Values from experiment

formula	unit cell (measured)
TiHf0.26 (P63/mmc, α (hcp))	a = 3.009 Å, c = 4.76 Å
Na3K6(H2O)21Si27Al9O72 (P6/mmm, powder, Linde Type L (LTL zeolite), synthetic, hydrated)	a = 18.4 Å, c = 7.52 Å